GaInP2
Bandgap: 1.9 eV

LaOs4P12
Bandgap: 0 eV